Rh₂Y₃
Forbidden gap: 0 eV

Rh₃Y₇
Forbidden gap: 0 eV